Values from experiment

As measured, Cu1.96S (polycrystal, total, approximate value, hot-pressed, 746 K) is found to have a thermal conductivity of 1 W/(m K).
As measured, LiCaAlF6 (colquiriite, Ce3+ or Cr3+ doped laser material, along c, 298 K) is found to have a thermal conductivity of 5.1 W/(m K).
As measured, Pb0.77Sn0.23Se (Fm-3m, 3.4e+19 carriers per cm³, rock-salt, total, n-type, Sb-doped, 300 K) is found to have a thermal conductivity of 2.51 W/(m K).
Na0.99Ca0.01Al1.01Si2.99O8 (albite, 298 K) was studied experimentally, and its thermal conductivity equals 2.31 W/(m K).
As measured, Nb (1600 K) is found to have a thermal conductivity of 66.8 W/(m K).
As measured, CoSi (along [210], 1600 K) is found to have a thermal conductivity of 19.4 W/(m K).
As measured, Bi (along c, 298 K) is found to have a thermal conductivity of 5.4 W/(m K).
As measured, GaN (HVPE on ammonothermal GaN, substrate removed, dislocation density about 1e4 cm-2, 298 K) is found to have a thermal conductivity of 279 W/(m K).
BeO (ceramic, 2% porosity, 300 K) was studied experimentally, and its thermal conductivity equals 272 W/(m K).
As measured, BeO (80 K) is found to have a thermal conductivity of 6700 W/(m K).
SiO2 (α-quartz, along c, 373 K) was studied experimentally, and its thermal conductivity equals 8.79 W/(m K).
TiC (Fm-3m, NaCl type) was studied experimentally, and its thermal conductivity equals 20.93 W/(m K).
Na (80 K) was studied experimentally, and its thermal conductivity equals 135 W/(m K).
As measured, SrTiO3 (along [100], 150 K) is found to have a thermal conductivity of 16 W/(m K).
Mo (bcc) was studied experimentally, and its thermal conductivity equals 146.44 W/(m K).
As measured, Sb (373 K) is found to have a thermal conductivity of 21.5 W/(m K).
MgO (Fm-3m, ceramic, periclase, corrected to zero porosity, grain size 8 um, 373 K) was studied experimentally, and its thermal conductivity equals 50 W/(m K).
As measured, Pb (373 K) is found to have a thermal conductivity of 34.1 W/(m K).
SrZr0.9Yb0.1O2.95 (perovskite, 473 K) was studied experimentally, and its thermal conductivity equals 1.5 W/(m K).
As measured, TaB2 (1300 K) is found to have a thermal conductivity of 16.1 W/(m K).
BN (ceramic, hot-pressed, perpendicular orientation, 973 K) was studied experimentally, and its thermal conductivity equals 27 W/(m K).
Ti3AlC2 (312 MAX phase, lattice part, 298 K) was studied experimentally, and its thermal conductivity equals 19 W/(m K).
C (P63/mmc, graphite, approximate value, in the basal plane, 298 K) was studied experimentally, and its thermal conductivity equals 2000 W/(m K).
Cu13.5Sb4S12Se (I-43m, tetrahedrite, lattice part, 723 K) was studied experimentally, and its thermal conductivity equals 0.25 W/(m K).
As measured, BeO (hexagonal, 311 K) is found to have a thermal conductivity of 209 W/(m K).
ThB4 (tetragonal) was studied experimentally, and its thermal conductivity equals 15.9 W/(m K).
Cu (electrolytic, 99.9% purity) was studied experimentally, and its thermal conductivity equals 390 W/(m K).
Al (from heat flux at 100 K/cm gradient) was studied experimentally, and its thermal conductivity equals 237 W/(m K).
As measured, C (monolayer, graphene, exfoliated, supported on SiO2 substrate, in the basal plane) is found to have a thermal conductivity of 600 W/(m K).
As measured, Al2TiO5 (Cmcm, ceramic, tialite, sintered at 1500 C, density only 2.9-3.0 g/cm3) is found to have a thermal conductivity of 2 W/(m K).
Al (polycrystal, 1199 high-purity grade, O temper, 293 K) was studied experimentally, and its thermal conductivity equals 243 W/(m K).
Y3Al5O12 (Yb-doped) was studied experimentally, and its thermal conductivity equals 11 W/(m K).